Laboratory data

composition & method & thermal conductivity [W/(m K)] \\
\hline
BN (ceramic, CVD, nearly constant to 800 C, along a, 298 K) & experiment & 63 \\
C (diamond, type II, insulating, 400 K) & experiment & 1540 \\
Pb (194 K) & experiment & 37 \\
C (polycrystal, graphite, corrected to zero porosity, 1473 K) & experiment & 55 \\
UO2 (1500 K) & experiment & 2.7 \\
SiO2 (amorphous, quartz glass) & experiment & 1.6 \\
ZrO2 (ceramic, pore-free) & experiment & 1.7 \\
Mo (573 K) & experiment & 127 \\
Pb0.995Sn0.005Te0.847Se0.15I0.003 (lattice part, n-type, minimum over the measured temperature range, well above room temperature) & experiment & 0.6 \\
Zn (P63/mmc, hcp, 473 K) & experiment & 105 \\
Pb (298 K) & experiment & 33 \\
Al (373 K) & experiment & 228 \\